Mg2Ni (1s, relative to Fermi level, for Mg) | experimental | core-level binding energy 1303.2 eV
V2O5 (2s, for V) | experimental | core-level binding energy 632 eV
NiO (O 1s, for O) | experimental | core-level binding energy 530 eV
Sm (5p, doublet not resolved, for Sm) | experimental | core-level binding energy 21.3 eV
KAl3Si3O10(OH)2 (muscovite, 2p, for Si) | experimental | core-level binding energy 102.36 eV
U (4d3/2, for U) | experimental | core-level binding energy 778 eV
Dy (4d, doublet not resolved, for Dy) | experimental | core-level binding energy 154 eV
RuO3 (O 1s, average of database entries, for O) | experimental | core-level binding energy 530.7 eV
Al (2p3/2, for Al) | experimental | core-level binding energy 72.2 eV
Po (4p1/2, for Po) | experimental | core-level binding energy 851 eV
In2O3 (3d5/2, for In) | experimental | core-level binding energy 445.2 eV
Ho (4p1/2, for Ho) | experimental | core-level binding energy 343.5 eV
Cr2O3 (2p3/2, for Cr) | experimental | core-level binding energy 576.8 eV
BaMnO3 (powder, 2H hexagonal perovskite, O 1s, lattice oxygen component; minor secondary phases present, for O) | experimental | core-level binding energy 528.9 eV
Y2O3 (O 1s, referenced to adventitious C 1s at 284.6 eV, for O) | experimental | core-level binding energy 529.3 eV
As (L1 (2s), for As) | experimental | core-level binding energy 1527 eV
AuCN (4f7/2, referenced to Au metal 4f7/2 at 84.0 eV, for Au) | experimental | core-level binding energy 85.2 eV
NaI (2p, relative to vacuum, charging corrected, for Na) | experimental | core-level binding energy 35.6 eV
Na2TeO4 (3d5/2, for Te) | experimental | core-level binding energy 576.6 eV
MgO (O 1s, for O) | experimental | core-level binding energy 530.9 eV
Cu2O (film, 2p3/2, 0.5 nm layer buried under NiO on Si, for Cu) | experimental | core-level binding energy 932.4 eV
CoGa2O4 (Ga 2p3/2, for Ga) | experimental | core-level binding energy 1118.5 eV
MgO (2p, for Mg) | experimental | core-level binding energy 51 eV
Au (4f7/2, metal reference value, for Au) | experimental | core-level binding energy 84 eV
Al (2p, doublet unresolved, for Al) | experimental | core-level binding energy 72.8 eV
ZrO2 (powder, O 1s, lattice oxygen, catalyst support sample H, for O) | experimental | core-level binding energy 529.8 eV
Zr (N1, for Zr) | experimental | core-level binding energy 52 eV
Nd (4d3/2, for Nd) | experimental | core-level binding energy 124 eV
Ni (3s main peak, for Ni) | experimental | core-level binding energy 110 eV
Al(OH)3 (P21/c, gibbsite, Al 2p, for Al) | experimental | core-level binding energy 73 eV
NiF2 (2p3/2, for Ni) | experimental | core-level binding energy 857.4 eV
TlBa2CaCu2O7 (Tl-1212, 4f7/2, scraped in vacuum, for Tl) | experimental | core-level binding energy 117.7 eV